Measured properties

compound, source, effective paramagnetic moment [μB]
"UN (Fm-3m, for U)", experimental, 3
"VI2 (for V, 288 K)", experimental, 3.21
Cs2CrOCl5 (for Cr), experimental, 1.85
"Gd (α, for Gd)", experimental, 7.95
"UAsS (P4/nmm, PbFCl type, for U)", experimental, 3.3
MnTe (for Mn), experimental, 6.07
YbCo2Ge2 (for Yb), experimental, 4.69
"LaSrNiO4 (for Ni, 100 to 300 K)", experimental, 3.5
"K4Mn(CN)6(H2O)3 (low-spin, for Mn)", experimental, 2.2
"MnTe (hexagonal, for Mn)", experimental, 5.97
"UGa2 (hexagonal, fit with temperature-independent susceptibility term, for U)", experimental, 2.8
CuBr2 (for Cu), experimental, 1.9
"HoRhIn5 (for Ho, along [001])", experimental, 10.64
"TbPdSb (P63/mmc, CaIn2 type, for Tb)", experimental, 10.2
"Ho (polycrystal, for Ho)", experimental, 10.4
"CeAg2Sn2 (Curie-Weiss fit 5-250 K, sample contains minor impurity phases, for Ce)", experimental, 1.82
"Mn0.47Ga0.53 (for Mn, 723 to 1008 K)", experimental, 4.17
"Na2FeO3 (for Fe, 293 K)", experimental, 4.65
NdNi2Si2 (for Nd), experimental, 3.73
GdFeSi3 (for Gd), experimental, 7.79
"NiTe2 (for Ni, 100 to 400 K)", experimental, 0.57
"K3Fe(CN)6 (spin-paired complex, for Fe)", experimental, 2.3
"PdF3 (per Pd2+ ion, formulated as Pd(II)Pd(IV)F6 with Pd4+ diamagnetic, for Pd)", experimental, 2.88
"Zr0.9Fe0.1V2 (Fd-3m, Cu2Mg type, after subtracting ZrV2 host susceptibility, for Fe)", experimental, 4.18
"Cs2Cr(SO4)2(H2O)6 (for Cr, 300 K)", experimental, 4.93
"K3NiF6 (temperature-dependent moment, for Ni, 294 K)", experimental, 2.54
"CsNiF3 (not the form ordering near 2.7 K, for Ni)", experimental, 3.2
"TbAu2In (Fm-3m, L2_1 (Heusler), for Tb)", experimental, 9.7
"Zn0.999981Mn0.000019 (polycrystal, 19 ppm Mn, further annealed 24 h at 300 C, for Mn)", experimental, 4.93
"Dy2Fe3Si5 (P4/mnc, Sc2Fe3Si5 type, for Dy)", experimental, 10.4
Ce0.6Pr0.4Al2 (average over both rare-earth atoms), experimental, 2.92
GdAl (for Gd), experimental, 8.52